Experimental results

By experiment, one obtains for OsO4 (I12/a1 setting, transformed from C12/c) a monoclinic angle β of 118 °.
By experiment, one obtains for CsSm(SO4)2(H2O)4 a monoclinic angle β of 94 °.
By experiment, one obtains for NaAl2(AlSi3O10)(OH)2 (paragonite-2M1) a monoclinic angle β of 94 °.
By experiment, one obtains for CeB8O11(OH)5 a monoclinic angle β of 90 °.
Measurements on BaFe2F7 (BaMnFeF7 type) yield a monoclinic angle β of 95 °.
By experiment, one obtains for FeSbO2F2 a monoclinic angle β of 104 °.
By experiment, one obtains for Ba6In2Ge2Te15 (monoclinic) a monoclinic angle β of 92 °.
By experiment, one obtains for Er2(SO4)3(H2O)8 (monoclinic) a monoclinic angle β of 102 °.